Pt (very pure, 293 K) | experimental | thermal conductivity 71.2 W/(m K)
LiYF4 (along a) | experimental | thermal conductivity 5.8 W/(m K)
Hf (hexagonal) | experimental | thermal conductivity 23 W/(m K)
Mg2SiO4 (forsterite, 0% porosity, 373 K) | experimental | thermal conductivity 5.23 W/(m K)